Experimental results

compound, source, heat capacity [J/(mol K)]
"FeCO3 (R-3c, siderite, 300 K)", measured, 82.69
TlI (298.15 K), measured, 52.5
HgSO4 (298.15 K), measured, 102.2
In2S3 (298.15 K), measured, 118
UN (298 K), measured, 48
MgNi2 (298 K), measured, 73.5
Ta, measured, 26.53
Fe (298 K), measured, 26.6